## FeSi2 (β-lebanite, 298 K)
Measured results
formation enthalpy: -19.4 kcal/mol

## Co(NH3)6Br2 (298 K)
Measured results
formation enthalpy: -216.4 kcal/mol

## Th3N4 (298 K)
Measured results
formation enthalpy: -309.5 kcal/mol

## SiO2 (β-cristobalite, low-temperature form, below 523 K, 298 K)
Measured results
formation enthalpy: -215.95 kcal/mol

## SrO
Measured results
formation enthalpy: -138.64 kcal/mol

## CuS (298 K)
Measured results
formation enthalpy: -12.1 kcal/mol

## U(SO4)2 (298 K)
Measured results
formation enthalpy: -534 kcal/mol

## NaBH4 (298 K)
Measured results
formation enthalpy: -45.63 kcal/mol

## CuMoO4 (298 K)
Measured results
formation enthalpy: -210.8 kcal/mol

## SnS (298 K)
Measured results
formation enthalpy: -24 kcal/mol

## KH
Measured results
formation enthalpy: -14.4 kcal/mol

## SmS (298 K)
Measured results
formation enthalpy: -103.2 kcal/mol

## LiNO3 (298 K)
Measured results
formation enthalpy: -112 kcal/mol

## MnP3 (298 K)
Measured results
formation enthalpy: -51 kcal/mol

## NiS (α, 298 K)
Measured results
formation enthalpy: -22.5 kcal/mol

## CdCl2(H2O) (298 K)
Measured results
formation enthalpy: -164.13 kcal/mol